Measured properties

compound	density (measured) [g/cm³]
Na2CdGe2S6 (monoclinic, calculated from X-ray cell)	3.128
S (rhombic, 293 K)	2.068
C (Fd-3m, diamond, type Ia, 298 K)	3.5154
Ca5(SiO4)2(SO4) (ternesite, orthorhombic)	2.94
Ca2(HPO4)(SO4)(H2O)4 (ardealite, calculated from X-ray cell)	2.38
Pa (body-centred tetragonal (α))	15.37
CaCO3 (R-3c, calcite, Iceland spar)	2.71
Co3(AsO4)2(H2O)8 (erythrite, from specific gravity)	3.06